Ti2O (hexagonal) by measurement -> density 5 g/cm³
Er3Al5O12 (Ia-3d, garnet) by measurement -> density 6.4 g/cm³
Pr (β, high-temperature allotrope, not at 20 C) by measurement -> density 6.64 g/cm³
NaCa2Si4O10F (P-1, agrellite, natural mineral, specific gravity) by measurement -> density 2.9 g/cm³